- EuHo2Te4 (rhombohedral EuEr2Te4 type): unit cell (measured) a = 7.71 Å, c = 11.87 Å
- LiTaO3: unit cell (measured) a = 5.14 Å, c = 13.76 Å
- NbSi2 (P6422, CrSi2 type): unit cell (measured) a = 4.8 Å, c = 6.59 Å
- RhAsTe (pyrite type, 298 K): unit cell (measured) a = 6.17 Å